Cu3GdS3 is a semiconductor. Its band gap is 1.62 eV.

Take the band gap of Gd4GaSbS9 to be 2.41 eV.